Laboratory data

According to lab measurements, SiO2 (amorphous, vitreous silica, for H2, 1073 to 1323 K) has a diffusion prefactor D0 of 0.00095 cm²/s.
According to lab measurements, Na (polycrystal, second term of two-exponential fit, for Na, 195 to 371 K) has a diffusion prefactor D0 of 0.0057 cm²/s.
According to lab measurements, Fe (Fm-3m, γ (fcc), for O) has a diffusion prefactor D0 of 5.75 cm²/s.
In the laboratory, K2Mg2(SO4)3 (langbeinite, 4He, for He) shows a diffusion prefactor D0 of 0.759 cm²/s.
According to lab measurements, Cu2O (for Cu, 1173 to 1323 K) has a diffusion prefactor D0 of 0.00215 cm²/s.
In the laboratory, Cu (infinite dilution, for Ni) shows a diffusion prefactor D0 of 2.7 cm²/s.
According to lab measurements, ZnO (in O2, for Zn, 1273 to 1523 K) has a diffusion prefactor D0 of 1.3e-05 cm²/s.
In the laboratory, NaCl (doped with 27 ppm SrCl2, for Na, 739 to 843 K) shows a diffusion prefactor D0 of 3.5e-06 cm²/s.
According to lab measurements, Co0.79Fe0.21 (for Co) has a diffusion prefactor D0 of 0.54 cm²/s.
In the laboratory, Ti (Im-3m, β, below about 1200 C, for Sc) shows a diffusion prefactor D0 of 0.0021 cm²/s.
In the laboratory, CsBr (for Cs, 593 to 823 K) shows a diffusion prefactor D0 of 3.9 cm²/s.
According to lab measurements, Re (for C, 1573 to 2073 K) has a diffusion prefactor D0 of 0.1 cm²/s.
In the laboratory, Th (polycrystal, α, for Fe, 1238 to 1558 K) shows a diffusion prefactor D0 of 0.005 cm²/s.
In the laboratory, Zn (240 C to melting point, for Zn, in the basal plane) shows a diffusion prefactor D0 of 0.58 cm²/s.
According to lab measurements, Mg2SiO4 (MgO buffered, all directions together, for Si, 1523 to 1793 K) has a diffusion prefactor D0 of 2.67e-08 cm²/s.
In the laboratory, W (Im-3m, bcc, self-diffusion, for W) shows a diffusion prefactor D0 of 1.9 cm²/s.